Measured properties

FeCl3(H2O)6 (congruent, hydrate in the salt-water system) | experimental | melting point 37 °C